Laboratory data

Ge (magnetic field parallel to [110], light holes, 4 K) | lab-measured | hole mass 0.043 m_e
Pb0.50Sn0.50Te (4.5e+20 carriers per cm³, electric susceptibility mass, p-type, 77 K) | lab-measured | hole mass 0.39 m_e
PbS (Fm-3m, rock-salt, band edge, L point, longitudinal) | lab-measured | hole mass 0.1 m_e
HgSe (F-43m, sphalerite) | lab-measured | hole mass 0.55 m_e
ZnSe | lab-measured | hole mass 0.53 m_e
InAs (F-43m, zincblende, along [100], light holes) | lab-measured | hole mass 0.03 m_e
P (black phosphorus, cyclotron mass, field perpendicular to ab plane, 1.3-3.2 meV) | lab-measured | hole mass 0.43 m_e
AgBr (polaron mass; one of two values from band anisotropy) | lab-measured | hole mass 0.79 m_e